formula	Young's modulus (lab-measured) [GPa]
W (bcc, wire)	400